{"formula": "Ge (acceptor, for Ag)", "source": "measured", "defect level above the valence band [eV]": 0.7}
{"formula": "SiC (F-43m, 3C, acceptor, for Ga, 300 K)", "source": "measured", "defect level above the valence band [eV]": 0.344}
{"formula": "Ag2Ga2SiSe6 (acceptor, from extrinsic photoconductivity maximum, for cation vacancy)", "source": "measured", "defect level above the valence band [eV]": 0.56}
{"formula": "Si (donor, for Zn-Mn pair)", "source": "measured", "defect level above the valence band [eV]": 0.18}
{"formula": "GaAs (F-43m, zincblende, acceptor, As site, for Ge)", "source": "measured", "defect level above the valence band [eV]": 0.0404}
{"formula": "Si (acceptor, low concentration, for In)", "source": "measured", "defect level above the valence band [eV]": 0.16}
{"formula": "Si (hole trap, for (Fe_i)2V2 complex (two interstitial Fe, divacancy))", "source": "measured", "defect level above the valence band [eV]": 0.085}
{"formula": "Si (double donor, substitutional, for Pd)", "source": "measured", "defect level above the valence band [eV]": 0.08}
{"formula": "Si (for Co-H2 complex)", "source": "measured", "defect level above the valence band [eV]": 0.09}
{"formula": "LiYF4 (Ho3+ 5I8 ground level, taking gap as 86200 cm-1, for Ho)", "source": "measured", "defect level above the valence band [eV]": 0.5207}
{"formula": "Si (acceptor, for Pt)", "source": "measured", "defect level above the valence band [eV]": 0.34}
{"formula": "Si (donor 0/+, supposedly substitutional, for Ag)", "source": "measured", "defect level above the valence band [eV]": 0.34}